Reported measurements

By experiment, one obtains for Ca2Al2Si3O10(OH)2 (prehnite, 298.15 K) a heat capacity of 331.11 J/(mol K).

By experiment, one obtains for W (298 K) a heat capacity of 24.45 J/(mol K).

Measurements on SiC (CVD material) yield a heat capacity of 28.8 J/(mol K).

Measurements on AgBr (298 K) yield a heat capacity of 54.7 J/(mol K).

Measurements on Pt (293 K) yield a heat capacity of 26.9 J/(mol K).

Measurements on Yb (298 K) yield a heat capacity of 25.33 J/(mol K).

By experiment, one obtains for BaCl2(H2O)2 (P21/c, 298 K) a heat capacity of 155.2 J/(mol K).

By experiment, one obtains for GaP (F-43m, zincblende, 300 K) a heat capacity of 43.903 J/(mol K).

By experiment, one obtains for Ag (mean over 0-100 °C, 273 to 373 K) a heat capacity of 25.9 J/(mol K).

By experiment, one obtains for Cr2B (298 K) a heat capacity of 57.9 J/(mol K).

By experiment, one obtains for Fe2O3 (273 K) a heat capacity of 98 J/(mol K).

Measurements on Si (298 K) yield a heat capacity of 19.6 J/(mol K).

By experiment, one obtains for CaCO3 (298 K) a heat capacity of 83.5 J/(mol K).

Measurements on Al2O3 (R-3c, corundum (ruby), Cr-doped (ruby)) yield a heat capacity of 73.5 J/(mol K).

By experiment, one obtains for AlN (P63mc, wurtzite, 300 K) a heat capacity of 30.6 J/(mol K).

By experiment, one obtains for LiCl(H2O) (P42/nmc, tetragonal, 298.15 K) a heat capacity of 97.9 J/(mol K).

By experiment, one obtains for AlN (ceramic, substrate ceramic, density 3.3 g/cm3) a heat capacity of 29.6 J/(mol K).

By experiment, one obtains for Sn (293 K) a heat capacity of 26.7 J/(mol K).

By experiment, one obtains for Cu (mean over 0 to 100 C, 273 to 373 K) a heat capacity of 24.5 J/(mol K).

By experiment, one obtains for Pb (listed as cv, with cp - cv neglected, 298 K) a heat capacity of 26 J/(mol K).

By experiment, one obtains for CdTe (F-43m, zincblende) a heat capacity of 50.64 J/(mol K).

By experiment, one obtains for Mn3O4 (I41/amd, hausmannite, 298 K) a heat capacity of 139.7 J/(mol K).

Measurements on C (Fd-3m, diamond, natural type Ia, 300 K) yield a heat capacity of 6.194 J/(mol K).

By experiment, one obtains for Os (P63/mmc, hcp, 273 K) a heat capacity of 24.7 J/(mol K).